According to lab measurements, Cr0.0947Fe0.9053 (polycrystal, fcc, for Ni) has an activation energy of diffusion of 63.38 kcal/mol.